By experiment, one obtains for ZnO (P63mc, wurtzite) a piezoelectric coefficient e33 of 1.6 C/m².

Measurements on Pb(Mg0.2167Nb0.4333Ti0.35)O3 (ceramic, poled, 298 K) yield a piezoelectric coefficient e33 of 14 C/m².

By experiment, one obtains for K0.8Na0.2NbO3 (orthorhombic, [001]c-poled multidomain) a piezoelectric coefficient e33 of 12 C/m².

By experiment, one obtains for CdS (hexagonal, class 6mm) a piezoelectric coefficient e33 of 0.44 C/m².

By experiment, one obtains for LiTaO3 (298 K) a piezoelectric coefficient e33 of 1.4 C/m².

Measurements on ZnS (P63mc, wurtzite) yield a piezoelectric coefficient e33 of 0.34 C/m².